When InAs (293 K) is measured, the elastic constant C11 is 83.4 GPa.

When BaF2 is measured, the elastic constant C11 is 91 GPa.

When Ti (P63/mmc, α (hcp), 298 K) is measured, the elastic constant C11 is 160 GPa.

When K (adiabatic, 298 K) is measured, the elastic constant C11 is 3.7 GPa.

When V (adiabatic, 0 K) is measured, the elastic constant C11 is 232.4 GPa.

When GaAs (zinc blende) is measured, the elastic constant C11 is 118.8 GPa.

When HfV2 (Laves C15, 200 K) is measured, the elastic constant C11 is 128 GPa.

Researchers measured Cd (P63/mmc, hcp) and found that its elastic constant C11 is 121 GPa.

Researchers measured Ge (adiabatic, 298 K) and found that its elastic constant C11 is 128.4 GPa.

When Sr0.5Ba0.5Nb2O6 (tetragonal (4mm)) is measured, the elastic constant C11 is 210.1 GPa.

Researchers measured CaSO4 (orthorhombic, 298 K) and found that its elastic constant C11 is 93.82 GPa.

When Ta (Im-3m, bcc, 300 K) is measured, the elastic constant C11 is 266.8 GPa.